Experiments find that Ir (0 K) has a cohesive energy of 7.1 eV per atom.

Experiments find that Dy (0 K) has a cohesive energy of 3.1 eV per atom.

Experiments find that Np (standard sublimation enthalpy) has a cohesive energy of 4.9 eV per atom.

Experiment gives CdI2 a cohesive energy of 1.77 eV per atom.

Experiments find that GaSb (F-43m, zincblende) has a cohesive energy of 2.99 eV per atom.

Experiments find that N (solid, at 298.15 K or the melting point, whichever is lower) has a cohesive energy of 4.94 eV per atom.

Experiments find that Au (sublimation energy at 0 K, 0 K) has a cohesive energy of 3.94 eV per atom.

Experiments find that C (Fd-3m, diamond, bulk 3D crystal) has a cohesive energy of 7.36 eV per atom.